Experimental results

Experiment gives CuCl (at 633 nm, zincblende, r41, clamped) a Pockels coefficient of 2.35 pm/V.
Experiments find that CdTe (unclamped, 298 K) has a Pockels coefficient of 6.8 pm/V.
Experiments find that BaTiO3 (at 546 nm, tetragonal, r51, high frequency (clamped)) has a Pockels coefficient of 820 pm/V.
Experiment gives InP (F-43m, at 1500 nm, zincblende, r41) a Pockels coefficient of 1.68 pm/V.
Experiment gives RbH2PO4 (at 546 nm, r63) a Pockels coefficient of -14 pm/V.
Experiment gives SiO2 (r11, unclamped) a Pockels coefficient of -0.5 pm/V.
Experiment gives LiNbO3 (at 633 nm, r22, clamped (high frequency)) a Pockels coefficient of 3.4 pm/V.
Experiments find that InP (at 1064 nm, r41, unclamped) has a Pockels coefficient of -1.32 pm/V.
Experiment gives LiNbO3 (at 633 nm, trigonal 3m, r33, clamped) a Pockels coefficient of 30.8 pm/V.
Experiments find that LiNbO3 (at 632.8 nm, r33, unclamped, congruent, 3 mol% Ti doped) has a Pockels coefficient of 36.6 pm/V.
Experiment gives LiNbO3 (R3c, at 633 nm, r33, clamped, congruent composition) a Pockels coefficient of 31 pm/V.
Experiments find that LiNbO3 (effective r_c = (n3/n1)^3 r33 - r13, unclamped) has a Pockels coefficient of 17 pm/V.